Reported measurements

[measured] MnAl6 (Cmcm, contains slight Zn, Zn0.03Mn0.96Al6, for Mn-Al): bond length = 2.435 Å
[measured] CsCuCl3 (α, shorter of two Cu-Cl distances, dynamically averaged, above 423 K, for Cu-Cl): bond length = 2.39 Å
[measured] Cs7O (P-6m2, mean of shortest metal-metal contacts within cluster, for Cs-Cs): bond length = 3.71 Å
[measured] NaBaPO4 (P-3m1, glaserite type, for Na-O): bond length = 2.344 Å